| formula | density [kg/m³], measured |
|---|---|
| Ho2Ti2O7 (Fd-3m) | 6940 |
| SiO2 (quartz, indicative value) | 2650 |
| SiC (ceramic, α) | 3190 |
| LiClO4 | 2420 |
| Cu (1200 K) | 8460 |
| ZrW2O8 (cubic) | 5210 |
| LaCrO3 (theoretical density from lattice constants, 298 K) | 6770 |
| ScMnO3 (P63cm) | 4350 |
| KCl (373 K) | 1980 |
| PtO2 (298 K) | 10200 |
| Cu3AsS4 (enargite) | 4500 |
| Kr (solid) | 3000 |
| Al2O3 (fiber FP) | 3950 |
| Be (polycrystal, standard commercial grade) | 1850 |
| Au (cubic m3m) | 19300 |
| Cd (293 K) | 8650 |